Laboratory data

compound & method & spontaneous polarisation [μC/cm²] \\
\hline
LiNbO3 (R3c, congruent composition, along c) & experiment & 71 \\
BaTiO3 (tetragonal perovskite, saturation polarisation at high field, 296 K) & experiment & 26 \\
(NH4)2SO4 (221 K) & experiment & 0.62 \\
SbSI (273 K) & experiment & 25 \\
KH2PO4 (96 K) & experiment & 5.33 \\
Bi0.5Na0.5TiO3 (film, remanent polarisation) & experiment & 8.3 \\
YMnO3 (hexagonal) & experiment & 5.5 \\
BaMgF4 (along a) & experiment & 7.7 \\